Experimental results

## ZnO (P63mc, wurtzite)
Measured results
piezoelectric coefficient e15: -0.36 C/m²

## SiC (P63mc, 6H, 300 K)
Measured results
piezoelectric coefficient e15: 0.08 C/m²